Laboratory data

[experimental] Ti0.7242Nb0.2382Zr0.0197Ta0.0066O0.0112 (Im-3m, β (bcc), composition converted from wt%): elastic constant C44 = 28 GPa
[experimental] KCN (cubic, 298 K): elastic constant C44 = 1.5 GPa
[experimental] CaO (150 K): elastic constant C44 = 75 GPa
[experimental] Pb0.8513Tl0.1487 (296 K): elastic constant C44 = 14 GPa
[experimental] Li (Im-3m, bcc, adiabatic, 78 K): elastic constant C44 = 11 GPa
[experimental] SiC (α, hexagonal): elastic constant C44 = 169 GPa
[experimental] H2O (ice, hexagonal, 268 K): elastic constant C44 = 3.2 GPa
[experimental] Nb (Im-3m, bcc, 298 K): elastic constant C44 = 29 GPa
[experimental] PbTe (adiabatic, 298 K): elastic constant C44 = 13 GPa
[experimental] Bi12GeO20 (I23, 300 K): elastic constant C44 = 26 GPa
[experimental] GaN (P63mc, wurtzite, 300 K): elastic constant C44 = 94 GPa
[experimental] Au (300 K): elastic constant C44 = 43 GPa
[experimental] GaSb: elastic constant C44 = 44 GPa
[experimental] Th (300 K): elastic constant C44 = 48 GPa
[experimental] V (Im-3m, bcc): elastic constant C44 = 43 GPa
[experimental] AlSb (300 K): elastic constant C44 = 42 GPa
[experimental] SiC (6H, mixed polytype specimen, predominantly 6H, 298 K): elastic constant C44 = 168 GPa
[experimental] LiTaO3 (293 K): elastic constant C44 = 94 GPa
[experimental] AlPO4 (berlinite): elastic constant C44 = 43 GPa
[experimental] Al2O3 (trigonal): elastic constant C44 = 147 GPa
[experimental] KCl: elastic constant C44 = 6.5 GPa
[experimental] SiO2 (α-quartz, adiabatic, constant electric field, 298 K): elastic constant C44 = 58 GPa
[experimental] InP: elastic constant C44 = 46 GPa
[experimental] GaAs (adiabatic, suggested value, 77 K): elastic constant C44 = 60 GPa
[experimental] SiO2 (amorphous, fused silica, adiabatic, 298 K): elastic constant C44 = 31 GPa
[experimental] Mg0.44Fe0.56O (magnesiowustite): elastic constant C44 = 83 GPa
[experimental] Y3Ga5O12 (Ia-3d, garnet): elastic constant C44 = 96 GPa
[experimental] Se (trigonal, 298 K): elastic constant C44 = 15 GPa
[experimental] CaO (lime, 298 K): elastic constant C44 = 80 GPa
[experimental] Cu (298 K): elastic constant C44 = 75 GPa
[experimental] HgTe (F-43m, sphalerite, 300 K): elastic constant C44 = 21 GPa
[experimental] ZnS (cubic, 298 K): elastic constant C44 = 46 GPa